{"formula": "BeCu (bcc)", "source": "experimental", "unit cell": "a = 2.7 Å"}
{"formula": "CuNb2O6 (columbite, high-temperature form)", "source": "experimental", "unit cell": "a = 14.103 Å, b = 5.609 Å, c = 5.122 Å"}